Values from experiment

In the laboratory, CdNd6Si2S14 (hexagonal) shows a unit cell of a = 10.16 Å.
According to lab measurements, Tb4GaSbS9 (orthorhombic) has a unit cell of a = 13.53 Å, b = 13.85 Å, c = 14.05 Å.
In the laboratory, Ni1.5Mg1.5B3P3O12(OH)6(H2O)6 (trigonal, composition approximate, x about 1.5) shows a unit cell of a = 14.957 Å, c = 13.812 Å.
According to lab measurements, PtP2 (Pa-3) has a unit cell of a = 5.7 Å.
In the laboratory, Cd(CN)2 (anti-cuprite type) shows a unit cell of a = 6.32 Å.
In the laboratory, TbAuSn (P63/mmc, powder, CaIn2 type) shows a unit cell of a = 4.64 Å, c = 7.39 Å.
According to lab measurements, YNbO4 (powder, M) has a unit cell of a = 7.619 Å, b = 10.946 Å, c = 5.297 Å.
In the laboratory, Ag (fcc, derived from recommended density, 1230 K) shows a unit cell of a = 4.18 Å.